- MnCoSi (Pnma, TiNiSi type, for Mn): ordered moment (measured) 2.6 μB
- UNi2Al3 (for U): ordered moment (measured) 0.24 μB
- Mn3Ge (D0_22, composition Mn3.4Ge, site II, for Mn, 298 K): ordered moment (measured) 1.9 μB
- Gd2Mo2O7 (Fd-3m, pyrochlore, saturation value, for Gd): ordered moment (measured) 5.7 μB
- PuFe2 (Fd-3m, cubic Laves phase (MgCu2 type), for Fe): ordered moment (measured) 1.5 μB
- ErAl (Pbcm, for Er, 4.2 K): ordered moment (measured) 7 μB
- TbRh2Si2 (for Tb): ordered moment (measured) 8.9 μB
- CeCu2Ge2 (for Ce, along c): ordered moment (measured) 0.77 μB